When SiC (ceramic, pressureless sintered with aids, density 3.1 g/cm3) is measured, the thermal conductivity is 0.7 W/(cm K).
Researchers measured SiC (P63mc, 6H, Al-doped, 5e19 cm-3, in the basal plane, 300 K) and found that its thermal conductivity is 2.3 W/(cm K).
When Bi (along c, 273.2 K) is measured, the thermal conductivity is 0.055 W/(cm K).
Researchers measured Al2O3 (polycrystal, 298.2 K) and found that its thermal conductivity is 0.36 W/(cm K).
When Tl (polycrystal, 273.2 K) is measured, the thermal conductivity is 0.47 W/(cm K).
When BeO (397 K) is measured, the thermal conductivity is 1.5 W/(cm K).
Researchers measured Si (doped, electrical conductivity 500 S/cm, 298 K) and found that its thermal conductivity is 1.1 W/(cm K).
When Cu (commercial purity, electrolytic (ETP), 298 K) is measured, the thermal conductivity is 3.9 W/(cm K).